Values from experiment

Mn0.93Ti0.07O (Fm-3m, ceramic, NaCl type) | experimental | magnetic order antiferromagnetic
NdPt2 (Laves phase) | experimental | magnetic order ferromagnetic
Fe3P | experimental | magnetic order ferromagnetic
EuErCuS3 | experimental | magnetic order ferrimagnetic